Measured properties

Ce2S3 (β) | measured | density 5.1 g/cm³
S (printed as specific gravity) | measured | density 2.1 g/cm³
Pb5S2I6 (X-ray density) | measured | density 6.8 g/cm³
Sb2O4 (cervantite, X-ray density) | measured | density 6.6 g/cm³
Li (printed as specific gravity, 293 K) | measured | density 0.53 g/cm³
UO2(OH)2(H2O) (schoepite) | measured | density 4.8 g/cm³
KAlSi2O6 (I41/a, leucite, tetragonal, from cell volume) | measured | density 2.5 g/cm³
ZrSiO4 (I41/amd, zircon, from specific gravity, gem material) | measured | density 4.7 g/cm³